Experimental results

Researchers measured CdIn2S4 (reflectivity, 300 K) and found that its smallest direct gap is 2.5 eV.
When Si (E0' transition, wavelength modulation, 5 K) is measured, the smallest direct gap is 3.4 eV.
Researchers measured Al0.5In0.5P and found that its smallest direct gap is 2.52 eV.
When AlAs (Gamma-Gamma) is measured, the smallest direct gap is 3.13 eV.
Researchers measured C (diamond, reflectance, 133 K) and found that its smallest direct gap is 7.12 eV.
Researchers measured GaP (F-43m, zincblende, 0 K) and found that its smallest direct gap is 2.89 eV.
Researchers measured GaAs0.295P0.705 (film, n~1e17 cm-3, optical, 295 K) and found that its smallest direct gap is 2.36 eV.
Researchers measured AlSb (300 K) and found that its smallest direct gap is 2.27 eV.
Researchers measured InSe (hexagonal layered) and found that its smallest direct gap is 1.4 eV.
Researchers measured AlSb (F-43m, zincblende, at zone centre, 0 K) and found that its smallest direct gap is 2.3 eV.
Researchers measured BaF2 (Fm-3m, fluorite, Γ15-Γ1 interband transition, above exciton peak, reflection spectra) and found that its smallest direct gap is 11.0 eV.
Researchers measured Si38C5N57 (film, nanocrystalline, band edge) and found that its smallest direct gap is 4.66 eV.
When FeSi2 (film, β, epitaxial film, photoreflectance) is measured, the smallest direct gap is 0.91 eV.
When Si (298 K) is measured, the smallest direct gap is 3.3 eV.
When GaP (E0 transition) is measured, the smallest direct gap is 2.77 eV.
Researchers measured CaS and found that its smallest direct gap is 5.3 eV.
When AlAs is measured, the smallest direct gap is 3.02 eV.
When SnS (film, orthorhombic, chemical bath deposited at 20-50 °C) is measured, the smallest direct gap is 1.35 eV.
Researchers measured GaP (cubic) and found that its smallest direct gap is 2.7 eV.
When AlAs (zincblende) is measured, the smallest direct gap is 3.13 eV.
Researchers measured SiC (F-43m, 3C, X5v-X1c critical point transition, assigned with band calculation, reflectivity) and found that its smallest direct gap is 5.8 eV.
When BaSnO3 (Pm-3m, cubic perovskite, approximate) is measured, the smallest direct gap is 3.5 eV.
When SnSe2 (allowed direct transitions, n-type, optical absorption, 77 K) is measured, the smallest direct gap is 1.97 eV.
When GaP0.9As0.1 (polycrystal, 1e+17 carriers per cm³, electroreflectance, 300 K) is measured, the smallest direct gap is 2.6 eV.
When PbSe (Fm-3m, rocksalt, 300 K) is measured, the smallest direct gap is 0.29 eV.
When AlAs (cubic, at Γ point, 4.2 K) is measured, the smallest direct gap is 3.0 eV.
When BaZrO3 (Pm-3m, cubic perovskite, Gamma-Gamma) is measured, the smallest direct gap is 5.3 eV.
When GaP (300 K) is measured, the smallest direct gap is 2.76 eV.
Researchers measured Ga2O3 (β, E parallel to c, Mg-doped, (010) plane, polarized transmittance, along c, 298 K) and found that its smallest direct gap is 4.48 eV.
Researchers measured AlAs (Γ valley, 300 K) and found that its smallest direct gap is 3.0 eV.
Researchers measured ZnIn2Te4 (unpolarized, reflection, 85 K) and found that its smallest direct gap is 1.9 eV.
When BaSnO3 (Pm-3m, cubic perovskite, approximate onset, flux-grown, undoped and La-doped, ellipsometry) is measured, the smallest direct gap is 3.5 eV.